Mg1.8Fe0.2SiO4 (olivine, 1100 K) by measurement -> elastic constant C11 289 GPa